{"formula": "Ti2AlN (lattice part, defective sample with RRR 2.8, 298 K)", "source": "lab-measured", "thermal conductivity [W/(m K)]": 11}
{"formula": "CeO2 (nonporous, 700 K)", "source": "lab-measured", "thermal conductivity [W/(m K)]": 5.9}